Values from experiment

composition & method & vacancy migration energy [eV] \\
\hline
W (monovacancy) & experiment & 1.8 \\
Pt (monovacancy, from mono-divacancy model analysis of annealing data) & experiment & 1.45 \\
KCl (for K) & experiment & 0.82 \\
Cu (Fm-3m, fcc) & experiment & 0.8 \\
KF (for F) & experiment & 1.65 \\
Au (fcc, monovacancy, from analysis of self-diffusion data) & experiment & 0.89 \\
CdTe (first-order annealing stage assigned to Cd vacancy migration, irradiated, for Cd, 320 to 420 K) & experiment & 0.85 \\
Au (zone-refined) & experiment & 0.84 \\
Be (P63/mmc, hcp) & experiment & 0.8 \\
AgBr (Fm-3m, sodium chloride structure, for Ag) & experiment & 0.35 \\
Cd (hcp) & experiment & 0.4 \\
BaF2 (for F) & experiment & 0.56 \\
Co (ε (hcp)) & experiment & 0.72 \\
CsI (for Cs) & experiment & 0.58 \\
SrCl2 (Fm-3m, fluorite, anion vacancy, well below Tc, for Cl) & experiment & 0.3 \\
Si (from unified metal diffusion and crystal growth defect data) & experiment & 0.38 \\
NaCl (from extrinsic-range diffusion, for Na, 623 to 773 K) & experiment & 0.77 \\
CoO (Fm-3m, rocksalt, cation-deficient; tracer diffusivity divided by total vacancy concentration, for Co) & experiment & 1.41 \\
Re (hcp) & experiment & 2.2 \\
Mo (for Mo) & experiment & 1.3 \\
LiBr (cation migration, for Li) & experiment & 0.39 \\
Si (doubly negative vacancy, irradiation-induced) & experiment & 0.18 \\
KCl (cation vacancy, for K) & experiment & 0.85 \\
Fe61Al39 (Pm-3m, B2, effective value) & experiment & 1.7 \\
Al (monovacancy) & experiment & 0.6 \\
KCl (enthalpy at elevated temperatures, for Cl) & experiment & 0.85 \\
Se (for Se, along c, 415 to 488 K) & experiment & 0.5 \\
CeO2 (Fm-3m, fluorite, free vacancy, dilute trivalent-doped, deduced indirectly, for O) & experiment & 0.61 \\
MgO (activation energy of vacancy mobility, for Mg) & experiment & 2.13 \\
LaCoO3 (perovskite, for O) & experiment & 0.58 \\
Al (for Al) & experiment & 0.62 \\
AgCl (jump enthalpy, for Ag) & experiment & 0.306 \\